Reported measurements

- ZnSe (ceramic, at 10000 nm, 293 K): refractive index (lab-measured) 2.408
- SiO2 (tridymite, mean index, high-temperature form): refractive index (lab-measured) 1.47
- SiO (film, at 550 nm): refractive index (lab-measured) 1.7
- RbClO4 (at 589 nm, least principal value, 298 K): refractive index (lab-measured) 1.4692
- Mg1.603Fe0.397SiO4 (Pnma, at 589 nm, olivine, natural crystal, Fe includes minor Mn, middle principal value): refractive index (lab-measured) 1.6878
- NaI (Fm-3m, n infinity, electronic long-wavelength limit): refractive index (lab-measured) 1.73
- Eu3Si2O7 (at 589 nm, greatest principal value): refractive index (lab-measured) 1.835
- Na8K2(SO4)5 (at 589 nm, along c): refractive index (lab-measured) 1.49
- Rb2Cu(SO4)2(H2O)6 (at 434 nm, middle principal value): refractive index (lab-measured) 1.5013
- CsI (at 405 nm, 297 K): refractive index (lab-measured) 1.8473
- Au (film, at 200 nm, thin film deposited in vacuum): refractive index (lab-measured) 1.427
- Bi2TeO5 (Aem2, at 589 nm, smirnite, least principal value): refractive index (lab-measured) 2.35
- Na2CaFe2As2Mo6O28(H2O)15 (at 589 nm, sodium betpakdalite, least principal value): refractive index (lab-measured) 1.792
- U(UO2)3(PO4)2(OH)6(H2O)4 (Pmn21, at 589 nm, vanmeersscheite, middle principal value): refractive index (lab-measured) 1.715
- SiO2 (at 198 nm, hexagonal, along c, 291 K): refractive index (lab-measured) 1.6639
- TiO2 (film, at 500 nm, electron-beam evaporated): refractive index (lab-measured) 2.25
- AgI (at 486 nm): refractive index (lab-measured) 2.267
- Ca2(HSiO4)(OH) (at 589 nm, α-dicalcium silicate hydrate, orthorhombic, greatest principal value): refractive index (lab-measured) 1.633
- Na2Ca2Si2O7 (at 589 nm): refractive index (lab-measured) 1.665
- LiI (Eu-activated): refractive index (lab-measured) 1.95
- Te (at 28000 nm, trigonal (32), along c, 293 K): refractive index (lab-measured) 6.18
- MgGa2O4 (Fd-3m, at 1544 nm, spinel, Ni-doped, 0.143 at.%): refractive index (lab-measured) 1.85
- YAlO3 (orthorhombic perovskite, Pbnm, laser-doped, along c): refractive index (lab-measured) 1.909
- Ca2B5O9(OH)(H2O) (P-1, at 589 nm, tyretskite, greatest principal value): refractive index (lab-measured) 1.67
- CaAl2Si4O12(H2O)4 (at 589 nm, laumontite, single value for anisotropic crystal): refractive index (lab-measured) 1.52
- FeCO3 (R-3c, at 589 nm, siderite, greatest principal value): refractive index (lab-measured) 1.88
- PbMoO4 (at 589 nm, wulfenite, along c): refractive index (lab-measured) 2.283
- Bi4Ge3O12 (I-43d): refractive index (lab-measured) 2.15
- Yb0.08Y0.92Al3(BO3)4 (at 404.67 nm, 8 at.% Yb on Y site, along c): refractive index (lab-measured) 1.7293
- CuSO4(H2O)7 (at 589 nm, boothite, middle principal value): refractive index (lab-measured) 1.48
- CaWO4 (at 589 nm, tetragonal, in the basal plane, 298 K): refractive index (lab-measured) 1.9195
- Na2Ni(SO4)2(H2O)4 (at 589 nm, greatest principal value): refractive index (lab-measured) 1.52